Experiment gives NaCl (823 to 953 K) a Schottky defect formation energy of 2.42 eV. Experiments find that KCl has a Schottky defect formation energy of 2.26 eV. Experiment gives KBr (from defect-model analysis of pure and BaBr2-doped KBr) a Schottky defect formation energy of 2.4 eV. Experiment gives LiF a Schottky defect formation energy of 2.45 eV. Experiments find that KI (doped material) has a Schottky defect formation energy of 2.21 eV. Experiment gives NaCl (approximate value) a Schottky defect formation energy of 2.3 eV. Experiment gives LiCl (per vacancy pair) a Schottky defect formation energy of 2.12 eV. Experiment gives LiI a Schottky defect formation energy of 1.06 eV. Experiment gives LiF (673 to 973 K) a Schottky defect formation energy of 2.42 eV. Experiments find that LiBr (433 to 633 K) has a Schottky defect formation energy of 2 eV. Experiment gives CsCl (CsCl type) a Schottky defect formation energy of 1.86 eV. Experiment gives NaF (analysis without long-range electrostatic interactions) a Schottky defect formation energy of 2.56 eV. Experiment gives KBr (tabulated as vacancy formation enthalpy) a Schottky defect formation energy of 2.4 eV. Experiments find that KN3 has a Schottky defect formation energy of 1.25 eV. Experiments find that NaCl (Fm-3m, rock salt) has a Schottky defect formation energy of 2.34 eV. Experiment gives PbS (pair of charged vacancies, 1000 to 1200 K) a Schottky defect formation energy of 1.75 eV. Experiments find that KBr has a Schottky defect formation energy of 2.4 eV. Experiments find that LiCl (583 to 843 K) has a Schottky defect formation energy of 2.12 eV. Experiment gives PbBr2 a Schottky defect formation energy of 1.8 eV. Experiment gives TlCl a Schottky defect formation energy of 1.36 eV. Experiments find that CsCl (α, 753 to 883 K) has a Schottky defect formation energy of 2.1 eV. Experiment gives UO2 (Fm-3m, fluorite, approximate, inferred from cation diffusion) a Schottky defect formation energy of 6.5 eV. Experiment gives LiF (vacancy pair) a Schottky defect formation energy of 2.68 eV. Experiments find that LiCl has a Schottky defect formation energy of 2.1 eV.